Laboratory data

When Sc (along c, 293 K) is measured, the linear thermal expansion coefficient is 15.2 10⁻⁶/K.
Researchers measured Au (273.15 to 673.15 K) and found that its linear thermal expansion coefficient is 15.025 10⁻⁶/K.
Researchers measured Ni75Al18Ti7 (1273 to 1473 K) and found that its linear thermal expansion coefficient is 18.4 10⁻⁶/K.
When VC0.87 (Fm-3m, B1 (NaCl)) is measured, the linear thermal expansion coefficient is 7.25 10⁻⁶/K.
Researchers measured Cu0.735Ni0.265 (25 wt% Ni) and found that its linear thermal expansion coefficient is 15.5 10⁻⁶/K.
Researchers measured KGd(WO4)2 (monoclinic, along [010], 373 K) and found that its linear thermal expansion coefficient is 3.6 10⁻⁶/K.
When SrCl2 (298 K) is measured, the linear thermal expansion coefficient is 21 10⁻⁶/K.
When SiO2 (amorphous, quartz fibre) is measured, the linear thermal expansion coefficient is 0.4 10⁻⁶/K.
When NaBi(MoO4)2 (scheelite type, along c, 293 K) is measured, the linear thermal expansion coefficient is 21.7 10⁻⁶/K.
Researchers measured NaI (123 K) and found that its linear thermal expansion coefficient is 36.1 10⁻⁶/K.
When Sr8Ga16Ge30 (mean over range, 300 to 973 K) is measured, the linear thermal expansion coefficient is 14.1 10⁻⁶/K.
Researchers measured Al6Si2O13 (ceramic, mullite, typical value) and found that its linear thermal expansion coefficient is 5.5 10⁻⁶/K.
When Al2O3 (ceramic, pure alumina, approximate) is measured, the linear thermal expansion coefficient is 7 10⁻⁶/K.
Researchers measured LiB3O5 (along b, 573 K) and found that its linear thermal expansion coefficient is 29.1 10⁻⁶/K.
Researchers measured Si3N4 (ceramic, dense ceramic, 313 to 1273 K) and found that its linear thermal expansion coefficient is 3.3 10⁻⁶/K.
Researchers measured K2SO4 (along c, 273 K) and found that its linear thermal expansion coefficient is 36.34 10⁻⁶/K.
Researchers measured Nb (1000 K) and found that its linear thermal expansion coefficient is 8.6 10⁻⁶/K.
Researchers measured BN (ceramic, hot-pressed, density 2.12 g/cm3, may contain B2O3 flux, along parallel to pressing direction, 298 to 1273 K) and found that its linear thermal expansion coefficient is 7.51 10⁻⁶/K.
When CeS (300 to 673 K) is measured, the linear thermal expansion coefficient is 11.6 10⁻⁶/K.
Researchers measured ZnO and found that its linear thermal expansion coefficient is 7.2 10⁻⁶/K.
When Al6Si2O13 (mullite, mean value) is measured, the linear thermal expansion coefficient is 5.5 10⁻⁶/K.
When AlN (P63mc, wurtzite, 298 to 873 K) is measured, the linear thermal expansion coefficient is 4.84 10⁻⁶/K.
When ZrSiO4 (tetragonal, 273 to 1473 K) is measured, the linear thermal expansion coefficient is 5.5 10⁻⁶/K.
Researchers measured Pt (4 K) and found that its linear thermal expansion coefficient is 0.013 10⁻⁶/K.